Values from experiment

compound & method & quadrupole splitting [mm/s] \\
\hline
FeSi2 (Cmce, beta, second doublet, for Fe, 298 K) & experiment & 0.43 \\
FeSO4(H2O)7 (for Fe, 298 K) & experiment & 3.2 \\
Fe2O3 (hematite, magnetically ordered sextet, for Fe, 297 K) & experiment & 0.18 \\
FeOOH (γ, for Fe, 295 K) & experiment & 0.6 \\
Sn3(PO4)2 (for Sn) & experiment & 1.75 \\
ZnFe2O4 (octahedral (B-site) Fe3+ doublet, synthetic sample, for Fe) & experiment & 0.35 \\
FeS2 (Pa-3, powder, pyrite, admixture in PbS powder, for Fe) & experiment & 0.59 \\
SnClF (for Sn, 80 K) & experiment & 1.1 \\